Values from experiment

composition, source, pressure derivative of the bulk modulus
"Ti2O3 (R-3c, α-Al2O3 type, adiabatic modulus, Hill average, 296 K)", measured, 4.12
Mn, measured, 5.8
"Si (Fd-3m, polycrystal, Si136 clathrate, third-order Birch-Murnaghan fit, 298 K)", measured, 5.2
"Ca3Cr2Si3O12 (powder, uvarovite, isothermal)", measured, 4.7
"KBr (adiabatic modulus, isothermal pressure derivative, 300 K)", measured, 5.38
"CaF2 (Fm-3m, CaF2 type)", measured, 4.8
"Cd (P63/mmc, polycrystal, hcp, isothermal, third-order Birch-Murnaghan fit, 300 K)", measured, 6.4
"Ni3V2O8 (orthorhombic kagome staircase, third-order Birch-Murnaghan fit, 298 K)", measured, 4.4